{"formula": "KI (Fm-3m, rock salt)", "source": "experimental", "static permittivity": 5.09}
{"formula": "BaTiO3 (eps11, constant stress, poled)", "source": "experimental", "static permittivity": 1600}
{"formula": "GaAs (semi-insulating)", "source": "experimental", "static permittivity": 12}
{"formula": "MgO", "source": "experimental", "static permittivity": 9.8}